{"formula": "PbMg0.2167Nb0.4333Ti0.35O3 (ceramic)", "source": "experimental", "density [g/cm³]": 7.6}